Reported measurements

composition & method & hyperfine field [T] \\
\hline
Sr2Fe0.9Sc0.1ReO6 (Immm, powder, mean of magnetic component, for Fe, 298 K) & experiment & 37 \\
SrFe10O19 (P63/mmc, powder, magnetoplumbite, 2b site, nominal Fe-deficient composition, for Fe, 298 K) & experiment & 40 \\
Fe2O3 (α, component of multiphase laser-deposited sample, for Fe, 298 K) & experiment & 52 \\
NiFe2O4 (spinel, tetrahedral A site, for Fe) & experiment & 52 \\